Reported measurements

- Si (doped, doping level misprinted in source, 298 K): electron mobility (measured) 1300 cm²/(V s)
- C (Fd-3m, diamond, natural diamond, highest value, Hall): electron mobility (measured) 2000 cm²/(V s)
- Si (impurity concentration 1e14 cm-3, 300 K): electron mobility (measured) 1700 cm²/(V s)
- InP (6e+15 carriers per cm³, undoped, n-type, LEC-grown, Hall): electron mobility (measured) 3920 cm²/(V s)
- Mg2Ge (300 K): electron mobility (measured) 530 cm²/(V s)
- Si (doped with 1e16 P per cm3, 300 K): electron mobility (measured) 1000 cm²/(V s)
- HgS (trigonal, Hall, 300 K): electron mobility (measured) 45 cm²/(V s)
- GaAs (4.9e+17 carriers per cm³, n-type, neutron-transmutation doped, compensated, annealed 830 C, Hall, 298 K): electron mobility (measured) 3110 cm²/(V s)
- GaAs (film, 4e+16 carriers per cm³, n-type, Se-doped, approximate average for 8-25 um heteroepitaxial films on sapphire): electron mobility (measured) 4000 cm²/(V s)
- InN (P63mc, wurtzite, low doping, 298 K): electron mobility (measured) 3200 cm²/(V s)
- ZnO (film, highest reported for thin films, Hall): electron mobility (measured) 440 cm²/(V s)
- GdB4 (ceramic, 8e+21 carriers per cm³, metallic, single-band analysis, corrected for porosity, Hall, 293 K): electron mobility (measured) 27 cm²/(V s)
- Si (high-purity, lattice mobility, drift, 300 K): electron mobility (measured) 1400 cm²/(V s)
- Cu (from Hall coefficient and resistivity, Hall, 300 K): electron mobility (measured) 32 cm²/(V s)
- LiZnAs: electron mobility (measured) 4.8 cm²/(V s)
- CdS (P63mc, wurtzite, approximate, n-type from excess Cd, 298 K): electron mobility (measured) 200 cm²/(V s)
- AgCl (highest value found, low temperature, limited by crystal purity): electron mobility (measured) 45000 cm²/(V s)
- InSb (film, 2e+16 carriers per cm³, 8 um film on Si with CaF2 buffer, 298 K): electron mobility (measured) 65000 cm²/(V s)
- Al0.12Ga0.88N (film, 1.6e+11 carriers per cm³, undoped, n-type, before hydrogen plasma treatment): electron mobility (measured) 111 cm²/(V s)
- SnSe2 (P-3m1, CdI2 type, n-type, undoped, along c, 298 K): electron mobility (measured) 30 cm²/(V s)
- Si (2e+18 carriers per cm³, n-type, As-doped): electron mobility (measured) 220 cm²/(V s)
- PbSe (Fm-3m, B1, 300 K): electron mobility (measured) 1020 cm²/(V s)
- Si (bulk): electron mobility (measured) 1450 cm²/(V s)
- AgIn5S8 (Fd-3m, 1.4e+18 carriers per cm³, spinel, Hall, 300 K): electron mobility (measured) 4 cm²/(V s)
- SnO2 (film, 1.2e+21 carriers per cm³, F-doped, degenerate n-type): electron mobility (measured) 18 cm²/(V s)
- GaAs (film, 1e+14 carriers per cm³, undoped, OMVPE grown, Hall, 300 K): electron mobility (measured) 6480 cm²/(V s)
- AlSb (highest experimental value, Hall, 300 K): electron mobility (measured) 200 cm²/(V s)
- PbTe (3.6e+17 carriers per cm³, n-type, degenerate, Hall, 4.2 K): electron mobility (measured) 3000000 cm²/(V s)
- GaAs (high-purity n-type, donors 4.3e13 cm-3, 77 K): electron mobility (measured) 180000 cm²/(V s)
- SiC (film, 6H, n-type LPE layer, maximum value observed, Hall, 300 K): electron mobility (measured) 252 cm²/(V s)
- Ba8Ga16Si30 (approximate, carrier density of order 1e20 per cm3, Ga content varies slightly, Hall, 298 K): electron mobility (measured) 10 cm²/(V s)
- Mg2Sn (lightly doped, 300 K): electron mobility (measured) 210 cm²/(V s)